Reported measurements

| composition | linear thermal expansion coefficient [10⁻⁶/K], measured |
|---|---|
| ZrB2 (P6/mmm, AlB2 type, 298 to 1273 K) | 5.5 |
| CaF2 (approximate) | 19 |
| Pd (Fm-3m, fcc) | 11 |
| Zn0.5AlSi2O6 (high-quartz type, along a, 293 to 1073 K) | -0.5 |
| InAs (zincblende, 300 K) | 4.5 |
| Al2O3 (sapphire, in the basal plane, 298 K) | 4.5 |
| Sc2W3O12 (average linear, anisotropic material, 10 to 1250 K) | -2.2 |
| Ni (fcc, 293 to 373 K) | 13 |